Experimental results

H2O (at 624 nm, hexagonal ice, in the basal plane, 269.55 K) | experimental | refractive index 1.3
CaF2 (at 800 nm) | experimental | refractive index 1.4
NaAlSi3O8 (at 589 nm, albite, mean index) | experimental | refractive index 1.5
WSi2 (I4/mmm, at 193.7 nm, C11b, in the basal plane) | experimental | refractive index 1.2
TlAl(SO4)2(H2O)12 (at 718 nm, alum, 283 to 296 K) | experimental | refractive index 1.5
BaSO4 (Pnma, at 397 nm, baryte, greatest principal value) | experimental | refractive index 1.7
AgCl (at 5000 nm) | experimental | refractive index 2
CaAl2Si3O10(H2O)3 (scolecite, mean over the principal directions) | experimental | refractive index 1.5
AlF3 (R32, at 589 nm, D0_14 type, along c) | experimental | refractive index 1.4
SiO2 (at 588.997 nm, quartz, absolute index (relative to vacuum), in the basal plane, 1038 K) | experimental | refractive index 1.5
ZnO (powder, at 589 nm, average index) | experimental | refractive index 2
FeO(OH) (at 589 nm, lepidocrocite (γ), middle principal value) | experimental | refractive index 2.2
Ge | experimental | refractive index 4
KF (at 589 nm, cubic) | experimental | refractive index 1.4
Nd2O3 (film, at 550 nm) | experimental | refractive index 2.1
Eu2O3 (at 589 nm, B-type, only one index listed) | experimental | refractive index 2.1
Na6K4(SO4)5 (at 589 nm, aphthitalite, in the basal plane) | experimental | refractive index 1.5
Cu2(OH)3Cl (atacamite, green light, middle principal value) | experimental | refractive index 1.9
(NH4)2SO4 (at 670.8 nm, mascagnite, least principal value) | experimental | refractive index 1.5
Fe3Al2Si3O12 (at 589 nm, almandine, synthetic end member) | experimental | refractive index 1.8
La2S3 (I-43d, γ, Th3P4-defect structure, over 1 to 15 um wavelength) | experimental | refractive index 2.6
AgGaS2 (I-42d, at 525 nm, in the basal plane) | experimental | refractive index 2.7
YAlO3 (distorted perovskite, along a) | experimental | refractive index 2